## TaSi2 (120 g load)
Experimental results
microindentation hardness: 1200 kgf/mm²

## ZnTe (zinc blende, 20 g load)
Experimental results
microindentation hardness: 82 kgf/mm²

## BeO (hexagonal)
Experimental results
microindentation hardness: 1500 kgf/mm²

## WC (simple hexagonal, 50 gf load)
Experimental results
microindentation hardness: 1780 kgf/mm²

## Ni7S6 (godlevskite, average, 40-50 g load)
Experimental results
microindentation hardness: 397 kgf/mm²

## TiSi2
Experimental results
microindentation hardness: 890 kgf/mm²

## VN
Experimental results
microindentation hardness: 1520 kgf/mm²

## Mo5Si3 (load 100 g)
Experimental results
microindentation hardness: 1170 kgf/mm²

## HfC0.98 (load 50 g)
Experimental results
microindentation hardness: 2830 kgf/mm²

## Co2Ge (hexagonal)
Experimental results
microindentation hardness: 940 kgf/mm²

## ScC (cubic)
Experimental results
microindentation hardness: 2720 kgf/mm²

## CuInSe2
Experimental results
microindentation hardness: 260 kgf/mm²